Nd0.5Ca0.5MnO3 (short in-plane bond, charge-ordered state, for Mn-O, along [-110], 10 K) by measurement -> bond length 1.881 Å